Reported measurements

Ba0.9Ca0.1TiO3 (ceramic, tetragonal, 298 K) by measurement -> static permittivity 900
La2Be2O5 (monoclinic, K33, maximum, axis tilted 1.55 deg from c, along c) by measurement -> static permittivity 38.7
CaMg(CO3)2 (dolomite, at radio frequency, along c) by measurement -> static permittivity 6.11
Sr(Y0.5Ta0.5)O3 (ceramic, perovskite, microwave frequency) by measurement -> static permittivity 28
K2SO4 (at about 25 MHz) by measurement -> static permittivity 6.45
Pb0.93La0.07Zr0.65Ti0.35O3 (film, at 1 kHz, rf sputtered) by measurement -> static permittivity 5000
Al2O3 (ceramic, at 1 kHz, 99.5 wt% alumina ceramic) by measurement -> static permittivity 9.8
(NH4)2SO4 (orthorhombic, along c, 298 K) by measurement -> static permittivity 10.1
CaSiO3 (wollastonite, 298 K) by measurement -> static permittivity 8.6
Ba4Sm9.3333Ti18O54 (ceramic, microwave frequency) by measurement -> static permittivity 81
ZnTe (zincblende) by measurement -> static permittivity 10.4
K3Li2Nb5O15 (film, single-crystal sputtered film) by measurement -> static permittivity 140
GaSb (listed only as dielectric constant) by measurement -> static permittivity 15
SiO2 (amorphous, film, thermal oxide) by measurement -> static permittivity 3.84
S (100 Hz to 1 kHz, along c, 298 K) by measurement -> static permittivity 4.44
KCl by measurement -> static permittivity 4.84
ZnO (6mm, constant stress, in the basal plane, 298 K) by measurement -> static permittivity 9.26
Al2O3 (R-3c, ceramic, α (corundum), at 1 kHz, 99.9% alumina, grain size 1-6 um, 298 K) by measurement -> static permittivity 9.9
CsI (low temperature) by measurement -> static permittivity 6.29
GaAs (298 K) by measurement -> static permittivity 12.85
KNbO3 (orthorhombic mm2, constant stress (unclamped), along b) by measurement -> static permittivity 985
TiO2 (P42/mnm, rutile, at 1 MHz, along c, 298 K) by measurement -> static permittivity 170
Mg6Si4O10(OH)8 (serpentine, at 50 Hz) by measurement -> static permittivity 10
NaClO4 (powder, at 63 MHz, powder value converted to compact solid, 291 K) by measurement -> static permittivity 5.43